## Y2.2Ca0.8Fe4.2Zr0.8O12 (ceramic, garnet, low-porosity sintered material)
Measured results
density: 4.926 g/cm³

## Ca(Sc0.5Re0.5)O3 (perovskite-type)
Measured results
density: 5.566 g/cm³

## NaVO3 (Pnma, β, metamunirite, calculated from unit cell)
Measured results
density: 2.92 g/cm³

## CaAl2Si2O8 (anorthite, specific gravity)
Measured results
density: 2.76 g/cm³

## Pb4.32Sb3.68S8.68Cl2.32 (orthorhombic)
Measured results
density: 5.83 g/cm³

## Zr0.5015Yb0.4985O1.75075 (Fm-3m, fluorite)
Measured results
density: 7.645 g/cm³

## PuH3 (trigonal)
Measured results
density: 9.61 g/cm³

## CuSeO3(H2O)2 (orthorhombic, 298 K)
Measured results
density: 3.31 g/cm³

## BaCl2(H2O) (Pnma, orthorhombic)
Measured results
density: 3.28 g/cm³

## TbB6
Measured results
density: 5.422 g/cm³

## Th7Se12 (P63/m, Th7Se12 type, X-ray density)
Measured results
density: 8.7 g/cm³

## KCl (cubic, 200 K)
Measured results
density: 2.0063 g/cm³

## CdI2 (α, C6)
Measured results
density: 5.67 g/cm³

## IrP3
Measured results
density: 7.354 g/cm³

## Na0.21K0.79AlSi3O8 (synthetic high-temperature alkali feldspar series)
Measured results
density: 2.555 g/cm³

## SnP (Fm-3m, powder, NaCl type, high-pressure phase quenched to ambient)
Measured results
density: 5.86 g/cm³

## Bi0.85Er0.15FeO3 (ceramic, rhombohedral perovskite, X-ray density, nominal composition)
Measured results
density: 8.23 g/cm³

## Ca4Al2SO10(H2O)12 (monosulfate, pseudo-hexagonal)
Measured results
density: 1.99 g/cm³

## Mg3V2O8 (Aea2, orthorhombic, from X-ray cell)
Measured results
density: 3.473 g/cm³

## SnI4
Measured results
density: 4.5 g/cm³

## KAlSi3O8 (C2/m, orthoclase, natural mineral, Madagascar)
Measured results
density: 2.568 g/cm³

## Al2O3 (ceramic, 99.7% purity, 0.2% porosity)
Measured results
density: 3.99 g/cm³

## AsS (realgar, specific gravity of natural mineral)
Measured results
density: 3.6 g/cm³

## (NH4)2SO4 (Pnma, mascagnite, calculated from X-ray cell)
Measured results
density: 1.765 g/cm³

## CsInGeSnSe6 (calculated from X-ray cell)
Measured results
density: 4.891 g/cm³

## YbB12
Measured results
density: 4.825 g/cm³

## Cd4As2I3 (Pa-3)
Measured results
density: 5.93 g/cm³

## Na0.91Ca0.09Al1.09Si2.91O8 (plagioclase, twinned natural crystal, treated as monoclinic)
Measured results
density: 2.61 g/cm³

## CsAl(SO4)2(H2O)12 (alum)
Measured results
density: 1.97 g/cm³

## Mg2Si (Fm-3m, antifluorite)
Measured results
density: 1.99 g/cm³

## Tb2S3 (α (orthorhombic))
Measured results
density: 6.28 g/cm³

## SiC (F-43m, 3C, calculated from X-ray lattice parameters)
Measured results
density: 3.214 g/cm³